Experimental results

Measurements on ZnO (nonpolar face, vacuum-cleaved, with Au) yield a Schottky barrier for electrons of 0.65 eV.
By experiment, one obtains for Ge (n-type, interface modified by implanted and segregated Se, with NiGe) a Schottky barrier for electrons of 0.13 eV.
By experiment, one obtains for GaN (n-type, with Pd) a Schottky barrier for electrons of 0.91 eV.
Measurements on SiC (P63mc, 4H, Si face, zero-field barrier, with Ti) yield a Schottky barrier for electrons of 1.15 eV.
By experiment, one obtains for Se (amorphous, with Al) a Schottky barrier for electrons of 0.95 eV.
By experiment, one obtains for SiC (P63mc, (0001) face, 4H, n-type, contact annealed at 600 C, with Mo) a Schottky barrier for electrons of 1.21 eV.
Measurements on Si (reacted at 430 C, Rh over RhSi, with RhSi) yield a Schottky barrier for electrons of 0.79 eV.
By experiment, one obtains for InP (n-type, vacuum-cleaved surface, with Au, 300 K) a Schottky barrier for electrons of 0.49 eV.
By experiment, one obtains for SiO2 (amorphous, film, relative to Al barrier taken as 3.2 eV, with Ag) a Schottky barrier for electrons of 4.2 eV.
By experiment, one obtains for Si (with MoSi2) a Schottky barrier for electrons of 0.55 eV.
Measurements on GaP (n-type, with Ti, 300 K) yield a Schottky barrier for electrons of 1.12 eV.
Measurements on ZnSe (with In, 300 K) yield a Schottky barrier for electrons of 0.91 eV.
By experiment, one obtains for Si ((111) face, type B epitaxial interface, with Al) a Schottky barrier for electrons of 0.71 eV.
By experiment, one obtains for GaAs ((100) face, as-deposited Mo contact, n-type 1.2e17 cm-3, with Mo, 300 K) a Schottky barrier for electrons of 0.95 eV.
Measurements on GaAs (as deposited, unannealed, approximate value, with Pt) yield a Schottky barrier for electrons of 0.9 eV.
Measurements on Si (n-type Si, contact is silicide formed by reaction of the metal, with Zr) yield a Schottky barrier for electrons of 0.55 eV.